| Compound | E_g (eV) |
|---|---|
| CeCo3B2 | 0 |
| CeNiGe2 | 0 |
| CeAu2Si2 | 0 |
| Ce6Si4S17 | 2.56 |